Laboratory data

compound, source, optical gap [eV]
"Bi2O4 (C2/c, powder, monoclinic, UV-Vis diffuse reflectance)", lab-measured, 2.0
"Ga2Se3 (β, reflection spectra, 300 K)", lab-measured, 2.0
"ZnS (film, direct Tauc plot, transmittance)", lab-measured, 3.6
"Cs2Hg6S7 (direct allowed, extrapolated from alpha^2 plot, optical absorption)", lab-measured, 1.6
"Ga2O3 (β, E parallel to c, optical absorption, along c)", lab-measured, 4.6
"Si0.4Ge0.6 (amorphous, film, hydrogenated alloy)", lab-measured, 1.4
"Si (indirect, absorption onset, 298 K)", lab-measured, 1.1
CuSbS2 (film), lab-measured, 1.5
"Bi12O15Cl6 (powder, indirect, nanosheets about 20 nm thick, diffuse reflectance Tauc plot, 298 K)", lab-measured, 2.4
"Cu2O (powder, UV-Vis diffuse reflectance)", lab-measured, 2.0
"Si (amorphous, film, hydrogenated a-Si:H, about 4% H, LPCVD, photothermal deflection spectroscopy)", lab-measured, 1.8
"In2O3 (film, 4e+19 carriers per cm³, oxygen-deficient InxOy, undoped, spray-deposited)", lab-measured, 3.5
"ZnO (P63mc, film, wurtzite, direct, electrodeposited polycrystalline film, annealed, transmittance and reflectance)", lab-measured, 3.3
"SnNb2O6 (powder, diffuse reflectance)", lab-measured, 2.3
"In0.14Ga0.86N (P63mc, wurtzite, exciton energy, A, B and C unresolved, Varshni extrapolation to 0 K, 0 K)", lab-measured, 3.1
"Pb4S3I2 (polycrystal, orthorhombic high-pressure phase, for a direct transition)", lab-measured, 1.8
"TiO2 (I41/amd, film, anatase, undoped sputtered coating annealed at 600 C)", lab-measured, 3.1
"CuInS2 (film, p-type, AACVD-grown polycrystalline film)", lab-measured, 1.5
CuInSe2 (film), lab-measured, 1.0
"MoO3 (Pnma, film, α, orthorhombic, CVD film annealed at 400 C, indirect allowed, UV-VIS spectrophotometry)", lab-measured, 2.7
"GaAs (amorphous, film, flash evaporated at 100 K, annealed at 525 K)", lab-measured, 1.1
"ZnO (P63mc, film, wurtzite, direct, doped 1 at.% Ta, sputtered at 275 C, optical absorption)", lab-measured, 3.3
"Bi4Ti3O12 (powder, nanosheet powder)", lab-measured, 2.9
"ZnTe (photoresponse cutoff, solar cell spectral response)", lab-measured, 2.2